CuAgZnSnS4
Forbidden gap: 1.4 eV

Tl4SnSe4
Forbidden gap: 1.5 eV